Laboratory data

## Ti (alpha, for Co, in the basal plane, 875 to 1135 K)
Experimental results
activation energy of diffusion: 126 kJ/mol

## Cr (for Fe, 1253 to 1693 K)
Experimental results
activation energy of diffusion: 332 kJ/mol

## Pt (first term of two-exponential fit, for Pt, 1523 to 1998 K)
Experimental results
activation energy of diffusion: 260 kJ/mol

## In (for In, along c, 317 to 417 K)
Experimental results
activation energy of diffusion: 78.3 kJ/mol

## Al (for In, 715 to 929 K)
Experimental results
activation energy of diffusion: 122.7 kJ/mol

## Mg1.874Fe0.126SiO4 (olivine, in evacuated tube, for Ni, along c, 1422 to 1507 K)
Experimental results
activation energy of diffusion: 193 kJ/mol

## Ni (volume diffusion, for W)
Experimental results
activation energy of diffusion: 322 kJ/mol

## Au (polycrystal, for Au)
Experimental results
activation energy of diffusion: 189.7 kJ/mol

## V (below 600 K, for H)
Experimental results
activation energy of diffusion: 4.36 kJ/mol

## Si (approximate value, for Si)
Experimental results
activation energy of diffusion: 490 kJ/mol

## Au0.525Cd0.475 (for Cd, 623 to 873 K)
Experimental results
activation energy of diffusion: 129.8 kJ/mol

## Cu0.69Zn0.31 (α, for Zn, 850 to 1178 K)
Experimental results
activation energy of diffusion: 170.4 kJ/mol

## Fe (for W, 973 to 1173 K)
Experimental results
activation energy of diffusion: 265.9 kJ/mol

## Au (fcc, lattice self-diffusion, for Au)
Experimental results
activation energy of diffusion: 170 kJ/mol

## Ni0.8Cr0.2 (for Cr)
Experimental results
activation energy of diffusion: 283 kJ/mol

## Ti (polycrystal, β, for Sc, 1213 to 1843 K)
Experimental results
activation energy of diffusion: 135.7 kJ/mol